Values from experiment

Task: give the experimental result for Tl2Ba2Ca2Cu3O10 (I4/mmm, Tl-2223, zero resistance).
Answer: superconducting temperature 125 K

Task: give the experimental result for Mo (crystalline).
Answer: superconducting temperature 0.92 K

Q: What superconducting temperature has been measured for Ta (bcc)?
A: 4.48 K.

Q: What superconducting temperature has been measured for HoBa2Cu3O7?
A: 93 K.

Q: What superconducting temperature has been measured for OsW2 (D8_b (FeCr type))?
A: 3.81 K.

Task: give the experimental result for Nb2.7Ge (Pm-3n, film, A15, transition midpoint).
Answer: superconducting temperature 21.4 K

Task: give the experimental result for Bi2Sr2CaCu2O8 (Bi-2212, approximate, typical value).
Answer: superconducting temperature 80 K

Q: What superconducting temperature has been measured for Hg0.5Pb0.5Ba2Ca4Cu5O12 (Hg-1245, oxygen excess of unstated delta)?
A: 115 K.

Q: What superconducting temperature has been measured for Ru (P63/mmc, hcp)?
A: 0.48 K.

Q: What superconducting temperature has been measured for YBa2Cu3O6.3 (long-annealed sample, weakly superconducting)?
A: 20 K.

Q: What superconducting temperature has been measured for B2RuY (Pnma, oP16 (B2LuRu type))?
A: 7.8 K.

Task: give the experimental result for Hf0.15Nb0.85 (bcc).
Answer: superconducting temperature 9.85 K

Q: What superconducting temperature has been measured for Ti0.17Nb0.83?
A: 9.27 K.

Task: give the experimental result for YBa2Cu3O7 (orthorhombic layered perovskite, oxygen content 7-x).
Answer: superconducting temperature 90 K

Task: give the experimental result for Tl2Ba2Ca2Cu3O10 (Tl-2223, nominal formula, Tl:Ba:Ca:Cu = 0.216:0.27:0.324:0.405).
Answer: superconducting temperature 118 K

Task: give the experimental result for Pd2HfAl (polycrystal, Heusler, magnetic onset at 2.5 mT).
Answer: superconducting temperature 3.4 K